Measured properties

compound & method & density [g/cm³] \\
\hline
AgCl (Fm-3m, halite type, X-ray density) & experiment & 5.55 \\